Reported measurements

## Pt (film, β2 state, for H2, 278 to 295 K)
Experimental results
heat of adsorption: 21 kcal/mol